Values from experiment

[experimental] FeS2 (at 420 nm, marcasite, maximum): reflectance = 47 %
[experimental] Cu4Fe5S8 (at 400 nm, haycockite, R2, polished section): reflectance = 13.5 %
[experimental] AsS (P21/c, at 580 nm, realgar, polished section): reflectance = 19.4 %
[experimental] Ag2Se (at 546 nm, naumannite, R2, higher of two principal reflectances): reflectance = 36.5 %
[experimental] TlAg2Au3Sb10S10 (at 400 nm, criddleite, R1, lower reflectance of anisotropic section): reflectance = 40.6 %
[experimental] AgAsS2 (R-3, at 700 nm, trechmannite, R1, higher of two polarised reflectances): reflectance = 26.2 %
[experimental] CaMn2O4 (marokite, in air, lower value of bireflectance): reflectance = 16.3 %
[experimental] CdTe (F-43m, at 66667 nm, zincblende, reststrahlen peak at 150 cm-1, 273 K): reflectance = 78 %
[experimental] Ag (film, at 650 nm, freshly evaporated mirror coating, 293 K): reflectance = 98 %
[experimental] PbCO3 (Pnma, at 546 nm, cerussite, maximum with orientation, in air, greatest principal value): reflectance = 13.4 %
[experimental] Tl2Sb6As4S16 (Pna21, at 700 nm, pierrotite, R1, lower reflectance of polished section): reflectance = 26.7 %
[experimental] Si (at 589 nm): reflectance = 38 %
[experimental] AgCuS (Cmcm, at 700 nm, stromeyerite, R2, polished section): reflectance = 29 %
[experimental] Ni (at 1600 nm, polished, measured in air, 294 K): reflectance = 78.5 %
[experimental] MnO(OH) (at 580 nm, manganite, least principal value): reflectance = 14.7 %
[experimental] Cu (at 4200 nm): reflectance = 97.3 %
[experimental] Se (at 650 nm): reflectance = 24 %
[experimental] CaWO4 (I41/a, at 650 nm, scheelite, in the basal plane): reflectance = 9.85 %
[experimental] Pt (film, at 400 nm, freshly evaporated): reflectance = 66.3 %
[experimental] CoAs3 (Im-3, at 400 nm, skutterudite, natural mineral, polished section): reflectance = 59.1 %
[experimental] GaAs (at 500 nm, crystalline, typical value, 298 K): reflectance = 39 %
[experimental] Co (at 600 nm): reflectance = 67 %
[experimental] S (yellow light): reflectance = 11.6 %
[experimental] C (chaoite, in air, visible light, rounded): reflectance = 40 %